Ag (for T near half the Debye temperature, calorimetric) | lab-measured | Debye temperature 220 K
Zr (hexagonal) | lab-measured | Debye temperature 250 K